Values from experiment

Q: What unit cell has been measured for Rh2B (orthorhombic)?
A: a = 5.42 Å, b = 3.98 Å, c = 7.44 Å.

Q: What unit cell has been measured for ZrS2 (P-3m1)?
A: c = 5.82 Å.

Task: give the experimental result for EuNiGe2 (CeNiSi2 type).
Answer: unit cell a = 4.24 Å, b = 16.91 Å, c = 4.23 Å

Task: give the experimental result for Cu2ZnGeTe4 (α, tetragonal).
Answer: unit cell c = 11.92 Å

Q: What unit cell has been measured for Cl (Cl type, solid, low temperature)?
A: a = 6.24 Å, b = 4.48 Å, c = 8.26 Å.

Task: give the experimental result for Se (P3121, hexagonal (gray, γ), 291 K).
Answer: unit cell a = 4.35 Å, c = 4.96 Å

Task: give the experimental result for Pu4O4S3 (monoclinic).
Answer: unit cell a = 4.07 Å, b = 6.73 Å, c = 3.87 Å

Q: What unit cell has been measured for Cr4B (Mn4B type)?
A: a = 4.26 Å, b = 7.38 Å, c = 14.71 Å.

Q: What unit cell has been measured for Nb0.785Sn0.215 (Pm-3n, beta-W type, Nb-rich, 78.5 at.% Nb)?
A: a = 5.28 Å.

Q: What unit cell has been measured for Al4C3 (R-3m, D7_1)?
A: a = 3.32 Å, c = 24.95 Å.

Task: give the experimental result for CaFe2As2 (tetragonal).
Answer: unit cell a = 3.89 Å

Task: give the experimental result for CdP2 (tetragonal, ZnP2 type).
Answer: unit cell a = 5.29 Å, c = 19.74 Å

Q: What unit cell has been measured for USiO4 (I41/amd, coffinite, synthetic)?
A: a = 6.98 Å, c = 6.25 Å.

Q: What unit cell has been measured for CaP4O11 (orthorhombic Aba2 polymorph, 358 K)?
A: a = 12.68 Å, b = 12.09 Å, c = 12.63 Å.

Task: give the experimental result for MnOOH (γ, manganite).
Answer: unit cell a = 5.3 Å, b = 5.28 Å, c = 5.31 Å

Task: give the experimental result for Pu (I4/mmm, δ', from linear fit to measured data, high purity, 723 K).
Answer: unit cell a = 3.33 Å, c = 4.46 Å

Q: What unit cell has been measured for Al3La (hexagonal, precipitate in Ti alloy)?
A: a = 6.67 Å, c = 4.62 Å.

Q: What unit cell has been measured for SbTeI (monoclinic, C2/m setting)?
A: a = 13.7 Å, b = 4.24 Å, c = 9.2 Å.

Task: give the experimental result for U2Si3 (η, hexagonal).
Answer: unit cell a = 3.85 Å, c = 4.06 Å

Q: What unit cell has been measured for BaSn0.65Pb2.35 (R-3m, BaPb3 type)?
A: a = 7.29 Å, c = 25.41 Å.

Q: What unit cell has been measured for CaAl2(Al2Si2O10)(OH)2 (margarite)?
A: a = 5.14 Å.

Q: What unit cell has been measured for Al(NO3)3(H2O)9?
A: a = 10.86 Å, b = 9.59 Å, c = 13.83 Å.

Q: What unit cell has been measured for KAlSi3O8 (sanidinized orthoclase, heat-treated at 1000 C, Al/Si order index 5%)?
A: a = 8.56 Å, b = 13.03 Å, c = 7.17 Å.

Task: give the experimental result for UGaFe (P-62m, Fe2P type).
Answer: unit cell a = 6.73 Å